Experimental results

Sr (P63/mmc, β, hcp, 498 K) | experimental | unit cell a = 4.28 Å, c = 7.05 Å
Mn7C3 (P31c) | experimental | unit cell a = 13.9 Å, c = 4.54 Å
Mg3Cd (P63/mmc, D0_19, phase below 160 °C) | experimental | unit cell a = 6.26 Å, c = 5.07 Å
FeO (cubic) | experimental | unit cell a = 4.341 Å
BiTaO4 (α, long axis taken as b) | experimental | unit cell a = 4.957 Å, b = 11.763 Å, c = 5.633 Å
AuMg3 (P63/mmc, DO_18) | experimental | unit cell a = 4.63 Å, c = 8.44 Å
WO2 (monoclinic) | experimental | unit cell a = 5.56 Å
CaTiO3 (perovskite, cubic perovskite cell edge) | experimental | unit cell a = 3.8 Å